By experiment, one obtains for SiC (P63mc, 6H, hexagonal site, tentative identification, thermal activation energy, for carbon vacancy-carbon antisite complex) a defect level below the conduction band of 0.34 eV.

By experiment, one obtains for GaP (one-electron center, for O, 293 K) a defect level below the conduction band of 0.89 eV.

By experiment, one obtains for Ge (triple acceptor, third level, substitutional, for Au) a defect level below the conduction band of 0.04 eV.

By experiment, one obtains for C (Fd-3m, diamond, for P) a defect level below the conduction band of 0.56 eV.

By experiment, one obtains for GaAs (optical ionisation energy, Te-doped, annealed under As vapour, for Te and As vacancy related defect, 20 K) a defect level below the conduction band of 0.48 eV.

By experiment, one obtains for GaAs (EL2 deep level, As on Ga site, perhaps complexed with a vacancy, for As antisite (EL2)) a defect level below the conduction band of 0.76 eV.

Measurements on Y3Ga5O12 (3+ ground state, optical photoionization threshold, for Ce) yield a defect level below the conduction band of 2.8 eV.

Measurements on Si (single acceptor, for vacancy-Sb pair) yield a defect level below the conduction band of 0.44 eV.

By experiment, one obtains for ZnO (donor, interstitial, for Zn interstitial) a defect level below the conduction band of 0.05 eV.

Measurements on SnO2 (donor, first ionisation, approximate, for O vacancy) yield a defect level below the conduction band of 0.1 eV.

Measurements on C (Fd-3m, film, diamond, donor, conductivity activation energy above 500 K, P doping 3e18 cm-3, for P) yield a defect level below the conduction band of 0.56 eV.

By experiment, one obtains for Ge (acceptor, upper level, substitutional, for Pt) a defect level below the conduction band of 0.2 eV.

Measurements on Si (donor, for Mo) yield a defect level below the conduction band of 0.82 eV.

By experiment, one obtains for Si (acceptor, approximate, for vacancy-phosphorus pair (E centre)) a defect level below the conduction band of 0.45 eV.

Measurements on Si (thermal activation energy of trapped electron, heavily irradiated, for oxygen-vacancy pair) yield a defect level below the conduction band of 0.2 eV.

Measurements on Si (electron trap, Fe-related, slow cooled, float-zone, for Fe) yield a defect level below the conduction band of 0.46 eV.